Values from experiment

MnO (at 589 nm, cubic) by measurement -> refractive index 2.19
LaF3 (film, at 300 nm, polycrystalline film, average index) by measurement -> refractive index 1.629
Mg2P2O7 (P21/c, at 589 nm, monoclinic, greatest principal value) by measurement -> refractive index 1.615
Se (at 10600 nm, γ, hexagonal, along c, 296 K) by measurement -> refractive index 3.41
Al2O3 (at 760 nm) by measurement -> refractive index 1.76
SrSiO3 (at 656.3 nm, hexagonal Sr3Si3O9, along c) by measurement -> refractive index 1.634
LiF (at 84.92 nm) by measurement -> refractive index 1.19
Be3Al2Si6O18 (at 589 nm, beryl, along c) by measurement -> refractive index 1.578
CuBr (at 656 nm, cubic, -43m) by measurement -> refractive index 2.09
SiO2 (amorphous, film, CVD from SiH4+O2 at 450 C, contains H) by measurement -> refractive index 1.44
CdSe (wavelength region 1-8 um) by measurement -> refractive index 2.45
CaCoAsO4OH (at 589 nm, least principal value) by measurement -> refractive index 1.777
C (Fd-3m, film, at 590 nm, diamond, CVD diamond film) by measurement -> refractive index 2.4
(CaO)4(Al2O3)(CO2)0.5(H2O)12 (at 589 nm, in the basal plane) by measurement -> refractive index 1.539
AgI (at 659 nm, hexagonal, along c) by measurement -> refractive index 2.2
KNbO3 (at 633 nm, orthorhombic, greatest principal value) by measurement -> refractive index 2.329